Experimental results

Experiments find that Pd has a bulk modulus of 187 GPa.
Experiments find that ZnS (powder, high-pressure phase, isothermal, extrapolated to zero pressure, derivative assumed 4) has a bulk modulus of 85 GPa.
Experiment gives Co (hcp) a bulk modulus of 191.4 GPa.
Experiments find that BaF2 has a bulk modulus of 57.6 GPa.
Experiment gives Mg2SiO4 (Pnma, olivine, adiabatic, Hill average from single-crystal constants, 298 K) a bulk modulus of 128.6 GPa.
Experiments find that Ar (solid, isothermal) has a bulk modulus of 1.3 GPa.
Experiments find that BaFI has a bulk modulus of 47 GPa.
Experiments find that La (P63/mmc, dhcp, 300 K) has a bulk modulus of 27.9 GPa.